Band gap
- Hg4Na: 0 eV
- HgTlS2: 1.28 eV